Values from experiment

[lab-measured] Mn (I-43m, α-Mn, third of four inequivalent Mn sites, for Mn): ordered moment = 0.6 μB
[lab-measured] YbFe2Si2 (for Yb): ordered moment = 2 μB
[lab-measured] La1.9Sr0.1CuO4 (average per Cu site, in applied field of 5 T, for Cu): ordered moment = 0.24 μB
[lab-measured] Cu2OSeO3 (powder, total ordered moment per Cu, two-sublattice ferrimagnetic model, for Cu): ordered moment = 0.61 μB
[lab-measured] Fe0.25Ni0.75 (disordered, for Fe, 300 K): ordered moment = 3.1 μB
[lab-measured] FeCr2Se4 (monoclinic, for Fe): ordered moment = 3.4 μB
[lab-measured] Cr (bcc, maximum (amplitude) of incommensurate spin-density wave, for Cr): ordered moment = 0.59 μB
[lab-measured] Fe2.25Mn0.75Si ((A,C) site, average, for Fe): ordered moment = 0.4 μB
[lab-measured] GdCoO3 (Pnma, for Gd): ordered moment = 7 μB
[lab-measured] Nd3Co3Ni10B2 (2e site, for Nd, 100 K): ordered moment = 1.3 μB
[lab-measured] Cr2WO6 (P42/mnm, trirutile, for Cr, in the basal plane, 4.2 K): ordered moment = 2.1 μB
[lab-measured] LaTiO3 (Pnma, orthorhombic, for Ti): ordered moment = 0.46 μB
[lab-measured] TbNiSi2 (Cmcm, CeNiSi2 type, for Tb): ordered moment = 8.7 μB
[lab-measured] Mn2SiO4 (Pnma, tephroite, O3 site, in applied magnetic field, for O, 20 K): ordered moment = 0.26 μB
[lab-measured] Eu (average atomic moment, for Eu): ordered moment = 5.9 μB
[lab-measured] GdBa2Cu3O7 (for Gd, along c, 0 K): ordered moment = 7.4 μB
[lab-measured] YbFe6Ge6 (P6/mmm, HfFe6Ge6 type, canted state below spin reorientation, 69 deg from c-axis, for Fe): ordered moment = 1.6 μB
[lab-measured] GdBa2Cu3O6.5 (for Gd): ordered moment = 6.9 μB
[lab-measured] Ni0.85Mn0.15 (in 20 kOe field, for Mn, 298 K): ordered moment = 1.3 μB
[lab-measured] V2O3 (monoclinic, approximate, low-temperature phase, for V): ordered moment = 1.2 μB
[lab-measured] MnN (powder, θ, tetragonally distorted rocksalt, for Mn, 298 K): ordered moment = 3.3 μB
[lab-measured] Cr (amplitude of transverse spin density wave, 122 K to Néel temperature, for Cr): ordered moment = 0.59 μB
[lab-measured] HoBa2Cu3O7 (saturation, imperfect antiferromagnetism, for Ho, along a, 0.007 K): ordered moment = 2.8 μB
[lab-measured] Fe0.681Mn0.070Al0.249 (disordered, disordered alloy, for Fe): ordered moment = 1.7 μB